Experiment gives BaTiO3 (tetragonal, [111]-poled multidomain, 7 um domains, along [111], 298 K) a piezoelectric coefficient d31 of -176.2 pC/N.
Experiments find that BaTiO3 (effective, [111]-poled multidomain, 80 um domains, along [111], 298 K) has a piezoelectric coefficient d31 of -85.3 pC/N.
Experiments find that ZnS (hexagonal, point group C6v) has a piezoelectric coefficient d31 of -1.1 pC/N.
Experiments find that Pb(Mg0.2167Nb0.4333Ti0.35)O3 (ceramic, perovskite, poled ceramic, 298 K) has a piezoelectric coefficient d31 of -133 pC/N.
Experiments find that PbMg0.1933Nb0.3867Ti0.42O3 (tetragonal perovskite, single-domain, 298 K) has a piezoelectric coefficient d31 of -91 pC/N.